Experimental results

formula, source, Debye temperature [K]
ZrRh (calorimetric), experimental, 300